Experiment gives (NH4)2V(H2O)6(SO4)2 (for V, 90 K) an effective paramagnetic moment of 3.7 μB.
Experiment gives Sc2FeRu5B2 (fit 500-700 K, for Fe) an effective paramagnetic moment of 3.9 μB.
Experiments find that TbCo2Si2 (I4/mmm, powder, ThCr2Si2 type, for Tb) has an effective paramagnetic moment of 10 μB.
Experiment gives GdPtSn (F-43m, MgAgAs type, for Gd) an effective paramagnetic moment of 8.3 μB.